Values from experiment

LaS2 (tetragonal) was studied experimentally, and its density equals 4.9 g/cm³.
MnSiO3 (rhodonite, natural mineral, may contain Ca) was studied experimentally, and its density equals 3.67 g/cm³.
As measured, CsLa2(NH2)7 (Pbca) is found to have a density of 3.2 g/cm³.
As measured, TaN is found to have a density of 14.36 g/cm³.
FeS2 (pyrite, approximate specific gravity) was studied experimentally, and its density equals 5 g/cm³.
Al4(PO4)3(OH)3 (trolleite, monoclinic) was studied experimentally, and its density equals 3.08 g/cm³.
As measured, AlO(OH) (diaspore) is found to have a density of 3.4 g/cm³.
As measured, AmF4 (monoclinic, 298 K) is found to have a density of 7.34 g/cm³.
Fe (623 K) was studied experimentally, and its density equals 7.7618 g/cm³.
As measured, NaCl (293 K) is found to have a density of 2.14 g/cm³.
Pd4Te (primitive cubic) was studied experimentally, and its density equals 11.4 g/cm³.
MnBi (hexagonal) was studied experimentally, and its density equals 8.8 g/cm³.
SiO2 (amorphous, film, CVD from SiCl2H2 + N2O at 900 C) was studied experimentally, and its density equals 2.2 g/cm³.
As (yellow, 293 K) was studied experimentally, and its density equals 2.026 g/cm³.
As measured, Sb (298 K) is found to have a density of 6.685 g/cm³.
GaSe (hexagonal lamellar) was studied experimentally, and its density equals 5.01 g/cm³.
As measured, TlH2PO4 (C2/m, I (paraelectric, monoclinic)) is found to have a density of 4.752 g/cm³.
As measured, Au3Cu2PbTe2 (bilibinskite) is found to have a density of 14.27 g/cm³.
Hg3Se2ZrBr6 (calculated from lattice parameters) was studied experimentally, and its density equals 6.16 g/cm³.
As measured, BiVO4 (pucherite) is found to have a density of 6.57 g/cm³.
ZnAl2O4 (Fd-3m, spinel, calculated from X-ray cell) was studied experimentally, and its density equals 4.607 g/cm³.
ZnPtCl6(H2O)6 (285 K) was studied experimentally, and its density equals 2.717 g/cm³.
As measured, Pb(AsO3)2 (288 K) is found to have a density of 6.42 g/cm³.
AlPO4 (powder, triclinic, calculated from X-ray cell) was studied experimentally, and its density equals 2.259 g/cm³.
CaMgPO4F (isokite, natural mineral, about 1.6 wt% SrO) was studied experimentally, and its density equals 3.32 g/cm³.
As measured, Pr (99.8% pure) is found to have a density of 6.765 g/cm³.
As measured, CaSiO3 (wollastonite, natural mineral, about 3% of Ca replaced by Fe, Mn, Mg, Na) is found to have a density of 2.922 g/cm³.
As measured, ZrSiO4 (zircon, mean specific gravity of gem material) is found to have a density of 4.69 g/cm³.
As measured, Ca3Si6O15(H2O)7 (P1, nekoite, calculated from X-ray cell) is found to have a density of 2.217 g/cm³.
Mg0.85Fe0.15SiO3 (pyroxene) was studied experimentally, and its density equals 3.34 g/cm³.
As measured, Sr2GaSbO6 (tetragonal) is found to have a density of 6.22 g/cm³.
Ca2Fe(OH)(PO4)2(H2O)1.5 (xanthoxenite) was studied experimentally, and its density equals 2.844 g/cm³.